Measured properties

## HfO2 (amorphous, film, approximate value)
Experimental results
static permittivity: 25

## CuGaS2 (tetragonal, along a)
Experimental results
static permittivity: 9.3

## LiNbO3 (approximate, at 1 MHz, along a, 298 K)
Experimental results
static permittivity: 80

## Ca(Nd0.5Nb0.5)O3 (ceramic, at 9.6 GHz)
Experimental results
static permittivity: 20

## Ba0.65Sr0.35TiO3 (film, 100 nm film, rf sputtered, Pt electrodes)
Experimental results
static permittivity: 400

## AlN (ceramic, at 8.5 GHz, hot-pressed, 1073 K)
Experimental results
static permittivity: 8.77

## K0.475Na0.475Li0.05Nb0.95Ta0.05O3 (ceramic, at 10 kHz, sintered ceramic)
Experimental results
static permittivity: 570

## CaTi0.35Mg0.2167Nb0.4333O3 (ceramic, microwave frequency)
Experimental results
static permittivity: 44.2